Task: give the experimental result for CeO2 (Fm-3m, fluorite, 298 K).
Answer: elastic constant C44 60 GPa

Q: What elastic constant C44 has been measured for Se (trigonal, 300 K)?
A: 15 GPa.

Q: What elastic constant C44 has been measured for Al2O3 (298 K)?
A: 147 GPa.

Task: give the experimental result for K (78 K).
Answer: elastic constant C44 2.6 GPa